Measured properties

Task: give the experimental result for KCr(SO4)2(H2O)12 (Pa-3).
Answer: melting point 89 °C

Q: What melting point has been measured for CdF2 (Fm-3m, C1 (fluorite))?
A: 1047 °C.

Q: What melting point has been measured for ZrBr4 (triple point, vapour pressure above 1 atm)?
A: 450 °C.

Task: give the experimental result for AlAs (F-43m, zincblende, 300 K).
Answer: melting point 1750 °C

Task: give the experimental result for CaF2 (Eu-doped).
Answer: melting point 1418 °C

Q: What melting point has been measured for Cs0.7Pb3.5Bi10.6Se20 (congruent)?
A: 714 °C.

Task: give the experimental result for PuGa4 (Imma, Al4U type, incongruent).
Answer: melting point 420 °C

Task: give the experimental result for MgCl2(H2O)6 (incongruent (peritectic)).
Answer: melting point 117 °C

Task: give the experimental result for ZnCl2.
Answer: melting point 320 °C

Task: give the experimental result for KFeCl3 (congruent).
Answer: melting point 399 °C

Task: give the experimental result for Au2Pb (Fd-3m, Cu2Mg type, incongruent (peritectic)).
Answer: melting point 434 °C

Q: What melting point has been measured for Ca4Al6F2O12 (congruent)?
A: 1507 °C.

Q: What melting point has been measured for K2FeCl4 (incongruent)?
A: 367 °C.

Task: give the experimental result for NbCl5.
Answer: melting point 203 °C

Q: What melting point has been measured for BrCl (solid)?
A: -66 °C.

Q: What melting point has been measured for BaFeF4?
A: 760 °C.

Task: give the experimental result for Ta (bcc, approximate).
Answer: melting point 2990 °C

Task: give the experimental result for N2H4 (solid).
Answer: melting point 2 °C

Task: give the experimental result for Ag (ITS-90 scale).
Answer: melting point 961.78 °C

Q: What melting point has been measured for NH4Cr(SO4)2(H2O)12 (hydrate, loses water at 100 C)?
A: 94 °C.

Task: give the experimental result for Ir.
Answer: melting point 2464 °C

Task: give the experimental result for Na2CO3.
Answer: melting point 851 °C

Q: What melting point has been measured for SiS2 (orthorhombic)?
A: 1090 °C.

Task: give the experimental result for Zn15Ti (incongruent (peritectic)).
Answer: melting point 445 °C